Values from experiment

Task: give the experimental result for Fe0.857Ni0.143 (γ, for Ni, 1425 to 1673 K).
Answer: diffusion prefactor D0 5 cm²/s